compound & method & interstitial migration energy [eV] \\
\hline
AgBr (for Ag) & experiment & 0.11 \\
Ge (for Ge) & experiment & 0.2 \\
Si (p-type, thermal, without carrier injection, for Al) & experiment & 1.2 \\
KCl (neutral interstitial atom (H center), 44 K annealing stage, second-order kinetics assumed, for Cl, 44 K) & experiment & 0.09 \\
AgCl (Fm-3m, rocksalt, jump types not distinguished, defect interactions neglected, for Ag) & experiment & 0.15 \\
ZnO (for Zn, 1173 to 1298 K) & experiment & 1.8 \\
Fe (Im-3m, α (bcc), for Fe) & experiment & 0.3 \\
Fe (α, bcc, for Fe) & experiment & 0.3 \\
Cu (free migration, stages Id and Ie after electron irradiation, for Cu) & experiment & 0.12 \\
AgI (hexagonal, for Ag, along c) & experiment & 0.61 \\